Experimental results

LaFe4B4 (R1+eFe4B4 tetragonal (eta phase), approximate formula, slight rare-earth excess, for Fe, 300 K) was studied experimentally, and its quadrupole splitting equals 0.632 mm/s.

La2Cu0.995Fe0.005O4 (paramagnetic state, above 220 K, for Fe) was studied experimentally, and its quadrupole splitting equals 1.6 mm/s.

As measured, Mg0.914Fe0.076Al1.999O4 (Fd-3m, spinel, tetrahedral Fe2+, major doublet; natural, unannealed, for Fe, 295 K) is found to have a quadrupole splitting of 0.22 mm/s.

As measured, Zr50Fe50 (amorphous, film, average of distribution, vapor deposited, for Fe, 298 K) is found to have a quadrupole splitting of 0.35 mm/s.

Fe0.919C0.081 (austenite (fcc), 1.86 mass% C, for Fe) was studied experimentally, and its quadrupole splitting equals 0.63 mm/s.

FeCoF5(H2O)2 (for Fe, 293 K) was studied experimentally, and its quadrupole splitting equals 0.55 mm/s.

CaLaBa(Cu0.93Fe0.07)3O7 (P4/mmm, polycrystal, tetragonal, species A, Cu(1) square planar chain site, aged 12 years, for Fe, 298 K) was studied experimentally, and its quadrupole splitting equals 1.84 mm/s.

As measured, Fe2O3 (hematite, weakly ferromagnetic state, magnetically split sextet; fired at 590 C; constant with Al substitution, for Fe, 298 K) is found to have a quadrupole splitting of 0.22 mm/s.

As measured, Ba0.75Ca0.25Fe10.8Zn0.6Ti0.6O19 (powder, magnetoplumbite, 2b site, for Fe, 298 K) is found to have a quadrupole splitting of 1.77 mm/s.

Sr0.95Ca0.05Fe0.5Co0.5O2.67 (cubic perovskite, doublet A of three-doublet fit, for Fe, 298 K) was studied experimentally, and its quadrupole splitting equals 0.66 mm/s.

BaFe12O19 (powder, hexaferrite, 4f1 site, magnetic sextet, for Fe, 300 K) was studied experimentally, and its quadrupole splitting equals 0.25 mm/s.

SnO (α, for Sn, 295 K) was studied experimentally, and its quadrupole splitting equals 1.34 mm/s.